Laboratory data

[measured] YFe2 (Fd-3m, MgCu2 type, for Fe): ordered moment = 1.77 μB
[measured] Er2Fe14BH2.58 (P42/mnm, 8j1 site, for Fe, 25 K): ordered moment = 2.35 μB
[measured] MnAu4 (ordered alloy, for Mn): ordered moment = 4.15 μB
[measured] Cu3Mn2Al (Fd-3m, cubic, for Mn, 4.2 K): ordered moment = 4.5 μB
[measured] MnCrF5 (for Mn, along [010]): ordered moment = 3.9 μB
[measured] Mn3Pt (F-phase, high-temperature magnetic phase, for Mn, 419 K): ordered moment = 3.2 μB
[measured] Fe2NiSe4 (C2/m, powder, Cr3S4 type, Fe in 2(c) sites, for Fe, 4.2 K): ordered moment = 1.9 μB
[measured] FeV (ordered alloy, sublattice average, slight atomic disorder, for Fe): ordered moment = 0.9 μB
[measured] MnO (bulk, for Mn): ordered moment = 4.892 μB
[measured] UN (Fm-3m, NaCl type, for U, 0 K): ordered moment = 0.75 μB
[measured] Cu2OCl2 (powder, for Cu): ordered moment = 0.64 μB
[measured] Cr2WO6 (P42/mnm, for Cr, 4.2 K): ordered moment = 2.14 μB